formula, source, refractive index
"S (at 589 nm, α, orthorhombic, middle principal value)", lab-measured, 2.0377
"Al2Si4O10(OH)2 (at 589 nm, pyrophyllite)", lab-measured, 1.59
"LiI (Eu-doped, at emission maximum, 470-485 nm)", lab-measured, 1.96
"MgO (polycrystal, at 3300 nm, hot-pressed, microcrystalline)", lab-measured, 1.66
"AlN (P63mc, at 230 nm, wurtzite)", lab-measured, 2.5
"Y2O3 (at 650 nm, 298 K)", lab-measured, 1.92
Ag (at 226 nm), lab-measured, 1.41
C60 (film), lab-measured, 2
"Zn2(AsO4)(OH) (Pnnm, at 589 nm, adamite, natural, Mapimi, middle principal value)", lab-measured, 1.742
"AlCs(SO4)2(H2O)12 (Pa-3, at 589 nm, 293 K)", lab-measured, 1.4587
"SiO2 (amorphous, fused silica fiber)", lab-measured, 1.459
"Mg2SiO4 (at 589 nm, olivine, greatest principal value)", lab-measured, 1.67
"KAl2(PO4)2OH(H2O)2 (at 589 nm, monoclinic, greatest principal value)", lab-measured, 1.568
"K2Mg(SO4)2(H2O)6 (at 656 nm, least principal value)", lab-measured, 1.4582
"NaKCu3O(SO4)3 (C2/c, at 589 nm, euchlorine, least principal value)", lab-measured, 1.58
ZnS (at 400 nm), lab-measured, 2.5
"NH4Cl (at 589 nm, sal ammoniac)", lab-measured, 1.64
"Ca2Al2FeOH(SiO4)3 (at 589 nm, epidote, least principal value)", lab-measured, 1.733
"Ta2O5 (film, at 488 nm)", lab-measured, 2.1668
"TiO2 (P42/mnm, rutile)", lab-measured, 2.77
"Fe2TiO5 (at 671 nm, pseudobrookite, lithium line, least principal value)", lab-measured, 2.38
LaCl3 (Ce-doped), lab-measured, 1.9
"HgO (at 589 nm, orthorhombic, middle principal value, 298 K)", lab-measured, 2.5
GaAs (at 785 nm), lab-measured, 3.693